Laboratory data

[experimental] (NH4)2SO4 (d33, point group mm2 phase): second-harmonic coefficient = 0.5 pm/V
[experimental] LiB3O5 (d33): second-harmonic coefficient = 0.05 pm/V
[experimental] KNbO3 (d31): second-harmonic coefficient = -11 pm/V
[experimental] BiB3O6 (at 1079.5 nm, d34, magnitude; sign opposite to d22): second-harmonic coefficient = 0.9 pm/V
[experimental] YCa4O(BO3)3 (at 1064.2 nm, d12): second-harmonic coefficient = 0.43 pm/V
[experimental] LiClO4(H2O)3 (at 1064 nm, hexagonal, d33, magnitude, sign undetermined): second-harmonic coefficient = 0.25 pm/V
[experimental] LiNbO3 (R3c, d33): second-harmonic coefficient = -27 pm/V
[experimental] KH2PO4 (d36): second-harmonic coefficient = 0.51 pm/V